Ti0.95V0.05O2 (printed per V atom; magnetism possibly defect-related) by measurement -> saturation moment per atom 0.07 μB
LuFe4B (in 1.8 T, 4.2 K) by measurement -> saturation moment per atom 0.912 μB
MnSi (P213, B20, spontaneous moment per Mn; helimagnetic in zero field) by measurement -> saturation moment per atom 0.2 μB
ErNi4B (at 9 T) by measurement -> saturation moment per atom 1.07 μB
Fe0.93Ge0.07 (amorphous, film) by measurement -> saturation moment per atom 2.05 μB
La0.85Ba0.15Fe0.15Mn0.85O3 (perovskite, maximum field 2 T, 10 K) by measurement -> saturation moment per atom 0.526 μB
Ru2FeSn (Heusler, in a field of 7 kOe, 77 K) by measurement -> saturation moment per atom 0.825 μB
CuFe2O4 (slow-cooled, 0 K) by measurement -> saturation moment per atom 0.186 μB
PuFe2 (Fd-3m, cubic Laves phase (MgCu2 type)) by measurement -> saturation moment per atom 0.757 μB
La0.95Sr0.05Cr0.3Mn0.7O3 (R-3c, polycrystal, rhombohedral perovskite, 10 K) by measurement -> saturation moment per atom 0.336 μB
TmFe10V2 (I4/mmm, ThMn12 type, 4.2 K) by measurement -> saturation moment per atom 0.8592 μB
MnCr2O4 (at 7400 Oe, 4.2 K) by measurement -> saturation moment per atom 0.214 μB